| compound | thermal conductivity [W/(cm K)], experimental |
|---|---|
| Mo (1800 K) | 0.91 |
| AgBr (313.2 K) | 0.0071 |